Reported measurements

By experiment, one obtains for SbOF (M, shortest Sb(III)-O distance, for Sb-O) a bond length of 1.987 Å.
Measurements on YNbO4 (powder, M (monoclinic fergusonite), shortest of three distances, doped with 5 mol% Eu3+ and Tb3+, for Nb-O) yield a bond length of 1.83 Å.
By experiment, one obtains for V2GeC (P63/mmc, H-phase, for Ge-Ge) a bond length of 3 Å.
By experiment, one obtains for Sb (rhombohedral, for Sb-Sb) a bond length of 2.903 Å.